K3Rb3Zn4Sn3Se13
Forbidden gap: 2.6 eV

K2Cd3Te4
Forbidden gap: 2.26 eV